Experimental results

formula	microindentation hardness (measured) [kgf/mm²]
HfN0.86 (Fm-3m, B1)	1640
CaSiO3	1000
Cr23C6	1650
TiSi2 (orthorhombic, 100 g load)	850
Bi4Ge3O12 (I-43d, eulytite type)	315
ZrSi (Pnma, B27, 50 g load)	1100
Cu3Si (η)	400
YbB6 (300 K)	3080